| formula | formation enthalpy [kJ/mol], experimental |
|---|---|
| HgS (298 K) | -58 |
| HBO2 (orthorhombic, 298 K) | -789 |
| NiCl2 (hexagonal, 298 K) | -305 |
| Na3VO4 (298 K) | -1760 |
| BaN6 | -22 |
| AgBr (bromargyrite, 298 K) | -100 |
| LiClO4 (298 K) | -381 |
| La2(MoO4)3 (monoclinic) | -4320 |
| H2MoO4 (white form) | -1050 |
| Ba2SiO4 (orthorhombic, 298 K) | -2270 |
| LiNO3 (trigonal) | -488 |
| GaF3 (298 K) | -1160 |
| CsI (298 K) | -337 |
| PbI2 (298 K) | -175 |
| Fe2Al5 (reaction of elemental powders, possibly incomplete, 298 K) | -178 |
| Ag2PtCl6 (298 K) | -527 |
| RbBF4 | -1880 |
| Al(NH4)(SO4)2 (hexagonal, 298.15 K) | -2350 |
| SrC2 (tetragonal) | -84 |
| Gd2W2O9 (298 K) | -3800 |
| Sr2UO5 (298.15 K) | -2640 |
| Cd3As2 (298.15 K) | -42 |
| NaHSeO3 (298 K) | -759 |
| TaAl3 (298 K) | -95 |